Values from experiment

Researchers measured Ni2InP (monoclinic) and found that its unit cell is a = 6.81 Å, b = 5.29 Å, c = 12.8 Å.
When EuNbO3 (orthorhombic perovskite) is measured, the unit cell is a = 5.67 Å, b = 8.016 Å, c = 5.686 Å.
When CaTiO3 (orthorhombic, experimental value in parentheses beside LDA result) is measured, the unit cell is a = 5.38 Å, b = 5.44 Å, c = 7.64 Å.
Researchers measured TlSr2CaCu2O7 (P4/mmm) and found that its unit cell is a = 3.797 Å, c = 12.092 Å.